Measured properties

CaWO4 (I41/a, at 589 nm, scheelite, greatest principal value) by measurement -> refractive index 1.936
Ca4Si2O7F2 (P21/c, at 589 nm, cuspidine, middle principal value) by measurement -> refractive index 1.595
Au (at 3140 nm) by measurement -> refractive index 0.8
SiO2 (at 190 nm, quartz, along c) by measurement -> refractive index 1.69